Values from experiment

| composition | bond length [Å], measured |
|---|---|
| Fe40Ni40P20 (amorphous, for Fe-Fe, 298 K) | 2.63 |
| Mg2P2O7 (mean metal-anion distance, for Mg-O) | 2.105 |
| La(OH)3 (longer La-O bonds, 6 of 9 neighbours, for La-O) | 2.59 |
| FeF2 (mean M-X distance, for Fe-F) | 2.08 |
| SiO2 (β-quartz, for Si-O) | 1.59 |
| Eu3SiO5 (Sr3SiO5 type, mean over SiO4 tetrahedron, for Si-O) | 1.64 |
| La2(OH)4SO4 (C2/m, powder, shortest of several La-O distances, for La-O) | 2.478 |
| La (hcp, for La-La, 293 K) | 3.74 |
| NiCoFeCrPd (Fm-3m, fcc, average nearest atomic pair distance, first-shell fit) | 2.55 |
| Ta (Im-3m, bcc, for Ta-Ta, 293 K) | 2.859 |
| WOCl4 (I4, body-centered tetragonal, short W=O bond in chain, for W-O) | 1.81 |
| Cs2Re2Br8 (Pbca, shortest Cs-Br distance, for Cs-Br) | 3.631 |
| YBa2Cu3O7 (orthorhombic, chain Cu1 to O1, along chain, for Cu-O) | 1.94 |
| Zr(OH)2SO4 (for Zr-O) | 2.19 |
| YBa2Cu3O6.81 (Pmmm, orthorhombic, Ba-O(1) bond, for Ba-O) | 2.744 |
| RhBi2 (P21/c, α, arsenopyrite type, shorter, bonding metal-metal distance, for Rh-Rh, 298 K) | 3.23 |
| BaPd5 (P6/mmm, CaCu5 type, for Pd-Pd) | 2.69 |
| Tl3PdCl5 (Pbca, orthorhombic, shortest of three Pd-Cl distances, for Pd-Cl) | 2.27 |
| Hg2Cl2 (β, tetragonal, for Hg-Cl) | 2.41 |
| Al2SiO5 (kyanite, mean, octahedral Al1 site, for Al-O) | 1.902 |
| MgCaSiO4 (Pnma, olivine type, T-O(2) bond of tetrahedron, for Si-O) | 1.656 |
| Cu(NO3)2 (shorter Cu-O contact, for Cu-O) | 2 |
| Zn2P2O7 (C2/m, β, thortveitite type, mean over six-coordinated metal site, for Zn-O, 413 K) | 2.11 |
| NiSe (P63/mmc, powder, NiAs type (β), for Ni-Se) | 2.5 |